Reported measurements

composition & method & vacancy formation energy [eV] \\
\hline
Au (monovacancy formation enthalpy) & experiment & 0.97 \\
Fe (α) & experiment & 1.6 \\
U (polycrystal, depleted uranium, vacancy formation enthalpy, as-received sample with oxide surface) & experiment & 1.6 \\
Kr (solid, formation enthalpy) & experiment & 0.086 \\
Na (near the melting temperature) & experiment & 0.36 \\
Cu (Fm-3m, fcc) & experiment & 1.3 \\
Ni (Fm-3m, fcc) & experiment & 1.7 \\
Cd (for Cd) & experiment & 0.41 \\